{"formula": "K4P2O7", "source": "experimental", "melting point [°C]": 1100}
{"formula": "S (α-S8 (orthorhombic))", "source": "experimental", "melting point [°C]": 113}
{"formula": "ZrF4 (triple point)", "source": "experimental", "melting point [°C]": 932}
{"formula": "CsNbOCl4", "source": "experimental", "melting point [°C]": 455}
{"formula": "Pt0.908Ru0.092 (liquidus, Pt-5 wt% Ru)", "source": "experimental", "melting point [°C]": 1795}
{"formula": "Fe5Ge3", "source": "experimental", "melting point [°C]": 1146}
{"formula": "K2Mg2(SO4)3 (P213, langbeinite)", "source": "experimental", "melting point [°C]": 930}
{"formula": "BaS2 (incongruent (peritectic))", "source": "experimental", "melting point [°C]": 925}
{"formula": "DyI3", "source": "experimental", "melting point [°C]": 977}
{"formula": "NiBr2", "source": "experimental", "melting point [°C]": 965}
{"formula": "Cu2GeS3 (tetragonal)", "source": "experimental", "melting point [°C]": 955}
{"formula": "HfC (cubic)", "source": "experimental", "melting point [°C]": 3887}
{"formula": "Fe", "source": "experimental", "melting point [°C]": 1528}
{"formula": "Xe (solid)", "source": "experimental", "melting point [°C]": -111.6}
{"formula": "Ti2O3", "source": "experimental", "melting point [°C]": 1800}
{"formula": "Cs3ErF6 (congruent)", "source": "experimental", "melting point [°C]": 1048}